By experiment, one obtains for Si3N4 (ceramic, typical silicon nitride based cutting tool, 298 K) a thermal conductivity of 25 W/(m K).
Measurements on Si (n-type, 200 K) yield a thermal conductivity of 280 W/(m K).
By experiment, one obtains for Ti0.2Zr0.2Nb0.2Hf0.2Ta0.2C (Fm-3m, ceramic, rock salt) a thermal conductivity of 6.4 W/(m K).
By experiment, one obtains for Au (293 to 373 K) a thermal conductivity of 295.6 W/(m K).
By experiment, one obtains for Au (99.999%, annealed, 200 K) a thermal conductivity of 310 W/(m K).
Measurements on La2Zr2O7 (ceramic, 1373 K) yield a thermal conductivity of 1.29 W/(m K).
Measurements on Zn (273 to 373 K) yield a thermal conductivity of 110.88 W/(m K).
By experiment, one obtains for RbCl (80 K) a thermal conductivity of 11 W/(m K).
By experiment, one obtains for ZnSb (p-type, 673 K) a thermal conductivity of 1.58 W/(m K).
By experiment, one obtains for CaCO3 (calcite, along c, 273 K) a thermal conductivity of 5.44 W/(m K).
By experiment, one obtains for NiO (978 K) a thermal conductivity of 5.02 W/(m K).
By experiment, one obtains for Mo2C (hexagonal densely packed) a thermal conductivity of 31.8 W/(m K).
By experiment, one obtains for Cu (commercial purity, oxygen-bearing, 597 K) a thermal conductivity of 352 W/(m K).
By experiment, one obtains for Al6Si2O13 (ceramic, dense, fine-grained, typical value, 773 K) a thermal conductivity of 4.5 W/(m K).
By experiment, one obtains for Cu (typical value, moderate temperatures) a thermal conductivity of 394.6 W/(m K).
Measurements on CuInSe2 (I-42d, chalcopyrite, 300 K) yield a thermal conductivity of 3.7 W/(m K).
By experiment, one obtains for Tl (mean over 0-100 C, 273 to 373 K) a thermal conductivity of 45.5 W/(m K).
By experiment, one obtains for Mn5Si3 (293 K) a thermal conductivity of 6.69 W/(m K).
By experiment, one obtains for UO2 (fcc, 1273 K) a thermal conductivity of 2.8 W/(m K).
Measurements on Al2O3 (polycrystal, 100 K) yield a thermal conductivity of 133 W/(m K).
Measurements on SiO2 (quartz, along c, 100 K) yield a thermal conductivity of 39 W/(m K).
By experiment, one obtains for Al a thermal conductivity of 234.5 W/(m K).
By experiment, one obtains for MgO (200 K) a thermal conductivity of 94 W/(m K).
By experiment, one obtains for Gd (P63/mmc, hcp) a thermal conductivity of 8.4 W/(m K).
By experiment, one obtains for Ni (>99% pure) a thermal conductivity of 80 W/(m K).
By experiment, one obtains for Bi2Te3 (lattice part, n-type and p-type) a thermal conductivity of 1.6 W/(m K).
By experiment, one obtains for Bi (along c, 298 K) a thermal conductivity of 6.1 W/(m K).
Measurements on Al2O3 (sapphire, 298 K) yield a thermal conductivity of 38 W/(m K).
Measurements on Al2O3 (R-3c, α) yield a thermal conductivity of 28 W/(m K).
Measurements on Pb0.98In0.02Te (film, n-type, polycrystalline film on polyimide, 300 K) yield a thermal conductivity of 1.4 W/(m K).
By experiment, one obtains for Er2Zr2O7 (fluorite, 1073 K) a thermal conductivity of 1.49 W/(m K).
By experiment, one obtains for Al2O3 (sapphire, 1273 K) a thermal conductivity of 7.9 W/(m K).